The energy gap of Ce₃Al is 0 eV, as it is metallic. For CeFe₂Ge₂, the energy gap is zero.